Measured properties

[measured] Pd3Mn (high degree of long-range atomic order): magnetic order = antiferromagnetic
[measured] NiI2(NH3)6: magnetic order = antiferromagnetic
[measured] FeS (NiAs superstructure, below 413 K, moments along c): magnetic order = antiferromagnetic
[measured] Ba2Mn2Fe12O22 (Y-type hexagonal ferrite): magnetic order = ferrimagnetic